Laboratory data

[measured] K0.5Na0.5NbO3 (ceramic, perovskite, textured, F001 80%): static permittivity = 810
[measured] (PbZn0.3333Nb0.6667O3)0.93(PbTiO3)0.07 (eps33, constant stress, along poling axis): static permittivity = 3180